GaN | experimental | shear modulus 118 GPa
Gd (P63/mmc, α, hcp, 300 K) | experimental | shear modulus 21.8 GPa
SiO2 (polycrystal, trigonal, isotropic average from single-crystal data, 293 K) | experimental | shear modulus 44 GPa
Zn | experimental | shear modulus 37.3 GPa
Pd | experimental | shear modulus 44.126 GPa
Fe0.9729Co0.0271 (minor C, Si, Mn, 0.27% Ni impurities, 298 K) | experimental | shear modulus 87.08 GPa
NiCoFeCr (fcc) | experimental | shear modulus 90.8 GPa
Mg3.5AlSi3.5O12 (garnet) | experimental | shear modulus 92.3 GPa